Cu3SbTe4 (approximate) by measurement -> melting point 600 K
MgFe2O4 by measurement -> melting point 2023 K